Values from experiment

formula & method & defect level above the valence band [meV] \\
\hline
ZnTe (acceptor, for Au) & experiment & 277 \\
C (diamond, acceptor, for B) & experiment & 365 \\
Si (acceptor, ground state, for B) & experiment & 45 \\
CdTe (acceptor, highly Cl-doped, for Cd vacancy-2Cl complex) & experiment & 45 \\
FeSi2 (Cmce, β, acceptor, Si site, approximate, for Al) & experiment & 100 \\
GaAs (acceptor, for Cd) & experiment & 34.7 \\
Si ((+/0), hole trap activation energy, for divacancy) & experiment & 204 \\
GaAs (film, HB4 hole trap, apparent activation energy with T^2 correction, MOVPE, for Cu) & experiment & 370 \\
Ge (acceptor, neutral, substitutional, for In) & experiment & 11.61 \\
CdS (acceptor, deeper of two listed levels, for P) & experiment & 600 \\
InN (film, acceptor, approximate, from band-to-band and free-to-acceptor peak separation, for Mg, 16 K) & experiment & 61 \\
Ge (acceptor, ionization energy, A2 line set of split ground state, for Be-H complex) & experiment & 10.79 \\
GaN (acceptor activation energy, approximate, for Mg) & experiment & 250 \\
CdTe (acceptor, for Na) & experiment & 58.8 \\
GaN (P63mc, 2H, acceptor, shallowest reported, for Mg, 300 K) & experiment & 140 \\
Si (acceptor, thermal ionisation energy, for In) & experiment & 153 \\